Reported measurements

When B2Pt3Sr0.67 (hP12 (B2BaPt3 type)) is measured, the superconducting temperature is 2.78 K.